As measured, BaTiO3 (ceramic, poled, sample I, 298 K) is found to have a piezoelectric coefficient e31 of -4.4 C/m².